Reported measurements

Researchers measured In2O3 (approximate onset of interband transitions) and found that its optical gap is 2.8 eV.